Values from experiment

NaBrO3 (558.3 K) | measured | linear thermal expansion coefficient 47.24 10⁻⁶/K
AgSbSe2 (295 to 675 K) | measured | linear thermal expansion coefficient 23 10⁻⁶/K
Sn (white, along a, 293 K) | measured | linear thermal expansion coefficient 16.5 10⁻⁶/K
ZrB2 (along c, 300 to 1000 K) | measured | linear thermal expansion coefficient 6.78 10⁻⁶/K